Experimental results

According to lab measurements, Ca4Al8Si16O48(H2O)14 (at 589 nm, leonhardite, partly dehydrated laumontite, least principal value) has a refractive index of 1.506.

In the laboratory, Al0.2Ga0.8As (at 870 nm, read from a graph) shows a refractive index of 3.46.

In the laboratory, Al2O3 (R-3c, at 589 nm, corundum, single value) shows a refractive index of 1.77.

According to lab measurements, Si (at 1395 nm, 293 K) has a refractive index of 3.492.

According to lab measurements, Mn5(SiO4)2(OH)2 (at 589 nm, alleghanyite, least principal value) has a refractive index of 1.756.

In the laboratory, C (amorphous, film, at 2000 nm, diamond-like carbon, cathodic arc deposited, 13% sp3) shows a refractive index of 2.12.

According to lab measurements, Cu (film, at 26.95 nm) has a refractive index of 0.951.

In the laboratory, CaSO4(H2O)2 (C2/c, at 589 nm, gypsum, least principal value, 292 K) shows a refractive index of 1.5205.

In the laboratory, CuI (F-43m, at 589 nm, marshite, natural crystal) shows a refractive index of 2.346.

According to lab measurements, Na2ZrSi3O9(H2O)2 (at 589 nm, catapleiite, along c) has a refractive index of 1.624.

In the laboratory, TaSi2 (P6222, at 590.4 nm, C40, along c) shows a refractive index of 3.164.

In the laboratory, SbF3 (at 589 nm, middle principal value) shows a refractive index of 1.62.

In the laboratory, BaFe2Si2O7 (at 589 nm, andremeyerite, middle principal value) shows a refractive index of 1.74.

In the laboratory, BaAl2(OH)4(CO3)2(H2O)3 (at 589 nm, least principal value) shows a refractive index of 1.502.

According to lab measurements, Ca1.08Ce0.92Al0.72Fe2.17Mn0.07Ti0.14Si2.94O12(OH) (at 589 nm, epidote, natural, least principal value) has a refractive index of 1.825.

In the laboratory, ZnS (F-43m, at 619.9 nm, cubic) shows a refractive index of 2.3576.

According to lab measurements, BaCl2(H2O)2 (monoclinic, yellow light, middle principal value) has a refractive index of 1.644.

According to lab measurements, As2S3 (amorphous, at 643.847 nm) has a refractive index of 2.5941.

In the laboratory, CdTe (polycrystal, nominal value for infrared window) shows a refractive index of 2.67.

In the laboratory, NaI (at 415 nm, Tl-activated) shows a refractive index of 1.85.

In the laboratory, Mg(OH)2 (at 589 nm, brucite) shows a refractive index of 1.58.

According to lab measurements, Au (film, at 250 nm) has a refractive index of 1.33.

In the laboratory, Na(NH4)H(PO4)(H2O)4 (at 589 nm, stercorite, middle principal value) shows a refractive index of 1.442.

According to lab measurements, InP (at 221.4 nm, 245 K) has a refractive index of 1.5037.